Experimental results

| composition | defect level below the conduction band [meV], measured |
|---|---|
| GaAs (donor, for Sn) | 6 |
| Ge (donor, Sb-doped 0.25 ohm cm n-type, before irradiation, for Sb) | 10 |
| CdS (donor, cation site, for In) | 34 |
| Si (donor, ground-state ionization energy, for Li) | 33 |
| Si (donor, valley-orbit split excited 1s(E) state, for Sb) | 31 |
| Si (double donor, singly ionised centre (+/2+), isolated, ground state 1s(A1), for S) | 614 |
| GaP (donor, P site, low temperature, for O) | 899 |
| SiC (P63mc, 6H, donor, cubic site, for P) | 130 |
| SiC (P63mc, 6H, h site, tentative assignment, for C vacancy, 150 to 320 K) | 490 |
| ZnSe (donor, Zn site, for Al) | 26 |
| AlN (film, donor, Si-doped 3.5e17 cm-3, for Si) | 282 |
| ZnO (donor, Zn site, for Ga) | 55 |
| Si (donor, ground state 1s(A1), for As, 10 K) | 54 |
| Pb0.90Ge0.10Te (approximate, about 3 at.% Cr, n-type, for Cr) | 7 |
| GaN (donor, N site, low-concentration limit, for O) | 39 |
| SiC (P63mc, 4H, donor, deeper level (ED2), for N) | 100 |
| SiC (P63mc, 6H, donor, level D1, for N) | 85 |
| GaP (donor, P site, for Se) | 105 |
| GaP (donor, for Si) | 82 |
| Ga2O3 (C2/m, film, 1.9e+17 carriers per cm³, β, donor, activation energy at this electron density, for Si) | 31 |
| Si (neutral donor, ionization energy, for As) | 54 |
| GaAs (shallow donor, Si on Ga site, for Si) | 5 |
| Si (acceptor, substitutional, thermal emission activation energy, for Pt) | 227 |
| ZnO (P63mc, wurtzite, donor, interstitial or its complex, for Zn interstitial) | 31 |
| GaAs (+/0 transition, undoped and weakly n-doped, for As vacancy) | 140 |
| GaAs (donor, Ga site, low temperature, for C) | 5.9 |
| ZnO (donor, Zn site, for Al) | 65 |
| Ge (donor, ground state A1, for P) | 13 |
| GaP (donor B, interstitial Li on P-type site, C3v symmetry, for Li) | 88 |
| C (diamond, donor, phosphorus-related, for P) | 630 |
| CdS (donor, S site, for I) | 32 |
| Si (double donor, first donor level (0/+), optical ionization, for Se) | 307 |